Laboratory data

Th (film) | lab-measured | work function 3.455 eV
Th | lab-measured | work function 3.47 eV
W ((115) face) | lab-measured | work function 4.35 eV
CaSe (effective work function, 1043 to 1373 K) | lab-measured | work function 2.7 eV
Ca | lab-measured | work function 2.71 eV
U (W0 in W = W0 + alpha T, extrapolated to 0 K) | lab-measured | work function 3.3 eV
CeS (1700 K) | lab-measured | work function 3.95 eV
Ir ((111) face) | lab-measured | work function 5.76 eV